Values from experiment

In the laboratory, NaFeF4 (for Fe, 4.2 K) shows a hyperfine field of 562.3 kOe.
According to lab measurements, Fe2CrAl (polycrystal, B2, main peak of distribution, disordered alloy, for Fe, 40 K) has a hyperfine field of 176.5 kOe.